Experimental results

As measured, CsBr (Pm-3m, CsCl type, adiabatic, 286 K) is found to have an elastic constant C44 of 7.6 GPa.